## PbUF6 (P63/mmc, LaF3 type (tysonite))
Experimental results
unit cell: a = 4.183 Å, c = 7.352 Å